Task: give the experimental result for LaNi5 (P6/mmm, CaCu5 type, calculated from unit cell).
Answer: density 8.27 g/cm³

Q: What density has been measured for KBF4?
A: 2.56 g/cm³.

Q: What density has been measured for GdB6 (cubic, theoretical density)?
A: 5.32 g/cm³.

Task: give the experimental result for Ca2(BN2)Cl (orthorhombic, from X-ray cell).
Answer: density 2.523 g/cm³